Measured properties

- MnSeO3 (Pnma, orthorhombic, distorted perovskite type, also weak ferromagnetism below TN): Néel temperature (lab-measured) 51 K
- La0.5Ca0.5MnO3 (approximate; on cooling from ferromagnetic to charge-ordered antiferromagnetic phase): Néel temperature (lab-measured) 150 K
- FeCl2 (R-3m, CdCl2 type, metamagnetic): Néel temperature (lab-measured) 23.5 K
- U2N2Se (P-3m1): Néel temperature (lab-measured) 245 K
- NaMnF4 (powder, weak ferromagnetism below TN): Néel temperature (lab-measured) 13 K
- K2IrCl6: Néel temperature (lab-measured) 3.08 K
- EuFe0.5V0.5O3: Néel temperature (lab-measured) 304 K
- NdRu2Ge2 (becomes ferromagnetic at 7 K): Néel temperature (lab-measured) 21 K
- HoCoO3 (Pnma, GdFeO3-type orthorhombic perovskite): Néel temperature (lab-measured) 2.4 K
- BaCo2Si2O7 (C2/c): Néel temperature (lab-measured) 21 K
- PdAs2O6 (approximate): Néel temperature (lab-measured) 150 K
- Fe0.9Mn0.1PO4 (Pnma, η (heterosite)): Néel temperature (lab-measured) 107 K